Reported measurements

composition, source, elastic constant C12 [GPa]
"Si (cubic, 298 K)", measured, 64
"SrTiO3 (cubic, 298 K)", measured, 103
TlBr (180 K), measured, 16
"NH4Cl (Pm-3m, CsCl type, hypersonic, about 18 GHz, 300 K)", measured, 10
"InP (F-43m, zincblende, 300 K)", measured, 56
MgO, measured, 94
"Zr (P63/mmc, α)", measured, 72
"Ge (Fd-3m, diamond)", measured, 48
Ge (298 K), measured, 49
"ZnSe (F-43m, zinc blende)", measured, 52
"Pu0.967Ga0.033 (Fm-3m, δ (fcc), δ-Pu stabilised with 1 wt% Ga, 300 K)", measured, 27
"MgO(Al2O3)3.5 (spinel, 293 K)", measured, 154
"CsBr (cubic, 298 K)", measured, 8.1
"MgSiO3 (enstatite (orthorhombic pyroxene), 298 K)", measured, 72
SiO2 (α-quartz), measured, 7
"MgO (Fm-3m, rocksalt, extrapolated to athermal (static) limit)", measured, 94